## Cu (sheet glued on graphite, 298 K)
Lab-measured results
Young's modulus: 127 GPa

## U (polycrystal, α, swaged and annealed, 298 K)
Lab-measured results
Young's modulus: 201 GPa

## Si (along [110], 300 K)
Lab-measured results
Young's modulus: 168.9 GPa

## Ti (polycrystal, commercially pure grade TA2)
Lab-measured results
Young's modulus: 102 GPa

## TiSi2 (orthorhombic)
Lab-measured results
Young's modulus: 270 GPa

## C (monolayer, graphene, free-standing monolayer, in the basal plane)
Lab-measured results
Young's modulus: 1000 GPa

## ZrC (cubic, 300 to 700 K)
Lab-measured results
Young's modulus: 390 GPa

## CaB6 (Pm-3m, CaB6 type)
Lab-measured results
Young's modulus: 452 GPa